Measured properties

GaAs (derived from conduction offset and gap difference, with Ga0.48Al0.52As, 77 K) by measurement -> size of the valence band offset 288 meV
In0.53Ga0.47As (approximate, type II quantum well, with AlAs0.56Sb0.44, AlAs0.56Sb0.44's edge is higher) by measurement -> size of the valence band offset 70 meV